Laboratory data

formula	formation enthalpy (measured) [kJ/mol]
Co2P (rhomb, 298 K)	-187
Mg5Al2Si3O10(OH)8 (clinochlorite, 298 K)	-8930
NaAlSiO4 (carnegieite, 298 K)	-2100
MoSi2	-130
VCl2	-462
LaI3 (298 K)	-699
TiH2	-144
K2PdBr4	-909
CuCl2 (α, 298.15 K)	-218
Ca3Al2O6 (298 K)	-3560
Na2SeO3(H2O)5 (298 K)	-2400
CuBr2 (monoclinic)	-142
LiNO3 (298 K)	-482
BiOCl (tetragonal)	-369
CaMgSiO4 (monticellite, 298 K)	-2250
TeO2 (298 K)	-326
K2ReBr6 (298 K)	-1040
Mg2Sn (Fm-3m, CaF2 type (C1), 298 K)	-80
FeS2 (298 K)	-172
RbClO4 (Pnma, orthorhombic, 298 K)	-434
CrO1.98 (298 K)	-583
ZnO (298 K)	-350
Zn5(OH)6(CO3)2 (hydrozincite, 298.15 K)	-3580
Pr6O11 (298 K)	-5720